Experimental results

## Nd (P63/mmc, dhcp)
Measured results
Young's modulus: 38 GPa

## CaWO4
Measured results
Young's modulus: 96 GPa